Values from experiment

[lab-measured] SrFeO3 (helical order): Néel temperature = 134 K
[lab-measured] FeOOH (Pnma, goethite, highly crystalline sample): Néel temperature = 387 K
[lab-measured] BiFeO3 (approximate, G-type): Néel temperature = 640 K
[lab-measured] Cr0.938Co0.062: Néel temperature = 317 K
[lab-measured] MnO2: Néel temperature = 92 K
[lab-measured] Pb3Fe2WO9 (perovskite): Néel temperature = 363 K
[lab-measured] MnF2: Néel temperature = 66.45 K
[lab-measured] ErMnO3 (perovskite, onset of spin density wave order): Néel temperature = 42 K
[lab-measured] GdFeO3 (perovskite): Néel temperature = 661 K
[lab-measured] Pb3Fe2WO9 (Pm-3m, cubic perovskite): Néel temperature = 340 K
[lab-measured] GdAg2 (I4/mmm, MoSi2 type, approximate value): Néel temperature = 25 K
[lab-measured] USb (Fm-3m, NaCl type): Néel temperature = 213 K
[lab-measured] Pd0.5Mn0.5: Néel temperature = 780 K
[lab-measured] NpSb: Néel temperature = 207 K
[lab-measured] Fe (Fm-3m, γ, fcc, coherent precipitates in Cu, size dependent): Néel temperature = 67 K
[lab-measured] K3Fe(CN)6: Néel temperature = 0.129 K